compound, source, unit cell
"Cs9InO4 (I4/mcm, 293 K)", experimental, "a = 15.52 Å, c = 12.9 Å"
"NiP (NiP type, annealed at 880 C, multiphase sample)", experimental, a = 6.05 Å
HfO2 (monoclinic), experimental, "a = 5.12 Å, b = 5.18 Å, c = 5.29 Å"
Al2(UO2)3(PO4)2(OH)6(H2O)10 (phuralumite), experimental, "a = 13.87 Å, b = 20.79 Å, c = 9.38 Å"
BaGa2GeS6 (trigonal), experimental, c = 8.69 Å
"Bi4Ti2.50Fe0.50O11.81 (layered perovskite, 298 K)", experimental, "a = 5.41 Å, b = 5.45 Å, c = 32.83 Å"
"NaAl(SiO3)2 (jadeite, diopside type)", experimental, "a = 9.41 Å, b = 8.56 Å, c = 5.22 Å"
"Ca(Y0.5Nb0.5)O3 (perovskite, monoclinic)", experimental, "a = 4.03 Å, b = 4.02 Å, c = 4.03 Å"